Laboratory data

composition, source, work function [eV]
Al2O3, lab-measured, 3.77
Os, lab-measured, 5.93
Cr2B, lab-measured, 2.46
"W (Richardson plot, A = 60.2 A/cm2/K2)", lab-measured, 4.52
Zr, lab-measured, 4.1
Mo ((110) face), lab-measured, 4.92
"Cs (Im-3m, polycrystal, bcc, mean of published values)", lab-measured, 1.89
Pt (effective work function), lab-measured, 5.32
"Pt (Fm-3m, fcc, 298 K)", lab-measured, 5.65
"SnTe (8e+20 carriers per cm³, p-type, from Al-Al2O3-SnTe junction)", lab-measured, 5.1
"W ((111) face, clean surface)", lab-measured, 4.4
B (relatively uncertain), lab-measured, 4.45
"Mo (approximate, electrode metal)", lab-measured, 4.53
"Ga (polycrystal, 273 K)", lab-measured, 4.35
"W ((111) face, bcc)", lab-measured, 4.39
Mg, lab-measured, 3.66